Experimental results

Measurements on H2SO4 (congruent) yield a melting point of 10.37 °C.

By experiment, one obtains for Au0.05Cu0.95 (solidus, on cooling) a melting point of 1030 °C.

Measurements on Tc (hexagonal) yield a melting point of 2157 °C.

By experiment, one obtains for Sn (freezing point) a melting point of 231.9 °C.

Measurements on KSCN yield a melting point of 175.1 °C.

By experiment, one obtains for K2WO4 a melting point of 926 °C.

By experiment, one obtains for NaClO(H2O)5 a melting point of 24.6 °C.

Measurements on BeAl2O4 yield a melting point of 1873 °C.

By experiment, one obtains for Mg(NO3)2(H2O)9 (incongruent, peritectic to hexahydrate) a melting point of -14.7 °C.

Measurements on Mn2Hg5 (tetragonal, incongruent, peritectic) yield a melting point of 75 °C.

By experiment, one obtains for SF5OF a melting point of -86 °C.

Measurements on Cu2CoGeS4 (tetragonal, congruent) yield a melting point of 1050 °C.

Measurements on Be(NO3)2(H2O)4 yield a melting point of 61 °C.

By experiment, one obtains for CoCl2 (approximate) a melting point of 730 °C.

Measurements on Ca3MgSi2O8 (merwinite) yield a melting point of 1575 °C.

Measurements on ZnGa2O4 (spinel) yield a melting point of 1900 °C.